Sodium iridate possesses a gap of 0.42 eV. What is the gap of sodium tetratungstate? It is about 3.1 eV.